Q: What refractive index has been measured for Mg3Si2O5(OH)4 (at 589 nm, antigorite, single value)?
A: 1.55.

Q: What refractive index has been measured for SrTiO3 (at 633 nm, cubic)?
A: 2.38.

Q: What refractive index has been measured for RbClO4 (Pnma, at 589 nm, orthorhombic, greatest principal value)?
A: 1.4731.

Task: give the experimental result for Cu (at 650 nm, 298 K).
Answer: refractive index 0.13

Task: give the experimental result for BaY2F8 (C2/m, at 632.8 nm, monoclinic, greatest principal value, 300 K).
Answer: refractive index 1.5353

Task: give the experimental result for K3Fe(CN)6 (P21/c, at 589 nm, monoclinic, middle principal value).
Answer: refractive index 1.569

Q: What refractive index has been measured for Mg1.64Fe1.36(PO4)2(OH)0.15(H2O)7.85 (C2/m, at 589 nm, baricite, middle principal value)?
A: 1.564.

Task: give the experimental result for CoSO4(H2O)7 (P21/c, at 589 nm, bieberite, least principal value).
Answer: refractive index 1.477

Q: What refractive index has been measured for BeAl2O4 (chrysoberyl, yellow light, least principal value)?
A: 1.747.

Q: What refractive index has been measured for Fe4Ti3SbO13(OH) (P21/m, at 589 nm, derbylite, middle principal value)?
A: 2.45.

Task: give the experimental result for Al2O3 (R-3c, at 589 nm, corundum, greatest principal value, 293 K).
Answer: refractive index 1.769

Task: give the experimental result for Zn3(PO4)2(H2O)4 (at 589 nm, β-hopeite, greatest principal value).
Answer: refractive index 1.582

Q: What refractive index has been measured for Al2O3 (sapphire, lightly Ti-doped laser crystal)?
A: 1.76.

Task: give the experimental result for KAlSi3O8 (at 589 nm, orthoclase, monoclinic, least principal value).
Answer: refractive index 1.519

Q: What refractive index has been measured for CaSO4 (anhydrite, vibration parallel to z-axis, greatest principal value)?
A: 1.609.

Q: What refractive index has been measured for Ta (at 622 nm, bulk)?
A: 2.13.